Measurements on C (graphite, in the basal plane) yield a resistivity of 30 μΩ cm.
Measurements on Ti (293 K) yield a resistivity of 41.6 μΩ cm.
Measurements on Ni0.78Cr0.22 (fcc, nominal 20 wt% Cr, 298 K) yield a resistivity of 110 μΩ cm.
Measurements on Cu0.990Zn0.010 (polycrystal, 99 wt% Cu, 293 K) yield a resistivity of 1.97 μΩ cm.
By experiment, one obtains for Zn (273 K) a resistivity of 5.38 μΩ cm.
Measurements on Bi (printed as conductivity, 273 K) yield a resistivity of 100 μΩ cm.
Measurements on MoSi2 (tetragonal) yield a resistivity of 19.2 μΩ cm.
Measurements on Pt0.552Rh0.448 (polycrystal, annealed, composition converted from wt%, 293 K) yield a resistivity of 19.4 μΩ cm.
Measurements on Bi2.14Sr1.77Ca0.92Cu2O8 (Tc 93 K, along a, 125 K) yield a resistivity of 520 μΩ cm.
By experiment, one obtains for Y (P63/mmc, hcp) a resistivity of 53 μΩ cm.
By experiment, one obtains for Fe0.717Al0.283 a resistivity of 150 μΩ cm.
By experiment, one obtains for Rb (Im-3m, bcc, 293 to 298 K) a resistivity of 13.3 μΩ cm.